Band gap
- mercury selenogallate (HgGa2Se4): 1.95 eV
- CuIn2Se3.5: 1.22 eV